| formula | density [g/cm³], lab-measured |
|---|---|
| As4S4 (realgar, specific gravity of mineral) | 3.56 |
| NbSi2 (hexagonal, from X-rays) | 5.69 |
| Mg(BH4)2 (Ia-3d, γ) | 0.55 |
| Ba2P2O7 (293 K) | 4.11 |
| Cu2SnTe3 (directly measured, not X-ray) | 6.23 |
| Ca6Mg2(SO4)2(CO3)2Cl4(OH)4(H2O)7 (tatarskite) | 2.341 |
| Cu3AsS4 (enargite, average specific gravity of natural samples) | 4.45 |
| CuBGeS4 (tetragonal, directly measured) | 2.9 |